{"formula": "PbO (at 671 nm, litharge, in the basal plane)", "source": "lab-measured", "refractive index": 2.665}
{"formula": "H8NH4Fe3(PO4)6(H2O)6 (at 589 nm, middle principal value)", "source": "lab-measured", "refractive index": 1.58}
{"formula": "GaAs0.583P0.417 (polycrystal, at 780 nm, Se- or Te-doped, n~1e18 cm-3, 300 K)", "source": "lab-measured", "refractive index": 3.43}
{"formula": "C (Fd-3m, at 400 nm, diamond)", "source": "lab-measured", "refractive index": 2.46}
{"formula": "KI (Tl-doped scintillator)", "source": "lab-measured", "refractive index": 1.68}
{"formula": "YLiF4 (at 1060 nm, tetragonal, along c)", "source": "lab-measured", "refractive index": 1.47}
{"formula": "PbWO4 (at 425 nm, at emission peak, 425/420 nm)", "source": "lab-measured", "refractive index": 2.2}
{"formula": "(NH4)H2PO4 (at 546 nm, along c)", "source": "lab-measured", "refractive index": 1.4808}
{"formula": "SiO2 (amorphous, at 532 nm, fused silica)", "source": "lab-measured", "refractive index": 1.4607}
{"formula": "Al2O3 (at 690 nm, ruby, Cr-doped, in the basal plane)", "source": "lab-measured", "refractive index": 1.7635}
{"formula": "NH4Ni(NH3)3(SCN)3 (middle principal value)", "source": "lab-measured", "refractive index": 1.658}
{"formula": "MgF2 (at 546 nm, along c, 293 K)", "source": "lab-measured", "refractive index": 1.3904}
{"formula": "Be3Al2Si6O18 (P6/mcc, at 589 nm, beryl, natural emerald (Poona, Australia), Cr-bearing, in the basal plane)", "source": "lab-measured", "refractive index": 1.578}
{"formula": "(NH4)2SO4 (at 656 nm, least principal value, 353 K)", "source": "lab-measured", "refractive index": 1.5151}
{"formula": "Ca3Si3O9(H2O) (at 589 nm, rosenhahnite, greatest principal value)", "source": "lab-measured", "refractive index": 1.646}
{"formula": "SiO (amorphous, film, at 2000 nm)", "source": "lab-measured", "refractive index": 1.84}